PbSeO4 (Pnma, at 589 nm, kerstenite, least principal value) | measured | refractive index 1.96
(Ca1.88Na0.79K0.35)(Mg1.84Mn0.05Fe2.47Al0.18Ti0.45)Al2Si6O23 (at 589 nm, kaersutite, least principal value) | measured | refractive index 1.7
UO2(NO3)2(H2O)6 (Cmcm, at 589 nm, middle principal value) | measured | refractive index 1.4967
Fe3(PO4)2(H2O)8 (at 589 nm, vivianite, fresh, unoxidised, middle principal value) | measured | refractive index 1.6024